Experimental results

composition & method & spin-wave stiffness [meV Å²] \\
\hline
Co (polycrystal, bulk nanocrystalline, electrodeposited, 295 K) & experiment & 500 \\
Co80P20 (amorphous, 298 K) & experiment & 185 \\
CoS2 (Pa-3, pyrite, along [110], 78 K) & experiment & 116 \\
Ni (295 K) & experiment & 458 \\
Ni (ground state, T = 0 coefficient D0) & experiment & 450 \\
Fe0.596Ge0.404 (amorphous, film, extrapolated to 0 K, 0 K) & experiment & 101.8 \\
Fe & experiment & 280 \\
Fe0.73Co0.27Ti & experiment & 53 \\
Fe (295 K) & experiment & 266 \\
Fe (crystalline, extrapolated to 0 K, 0 K) & experiment & 350 \\
(Fe0.30Ni0.70)75P16B6Al3 (amorphous) & experiment & 42 \\
Fe40Ni40B20 (amorphous) & experiment & 191 \\
Fe75P15C10 (amorphous, 298 K) & experiment & 149.5 \\
Fe0.58Ge0.42 (amorphous, film, near 0 K, from Bloch-law slope of magnetisation, 0 K) & experiment & 66.4 \\
Fe0.102Ni0.898 (extrapolated to 0 K, 0 K) & experiment & 450 \\
Fe60Ni20B20 (amorphous, film, sputtered, from high-field paraeffect) & experiment & 157 \\
Fe (at 0 K, from T^3/2 law fit) & experiment & 270 \\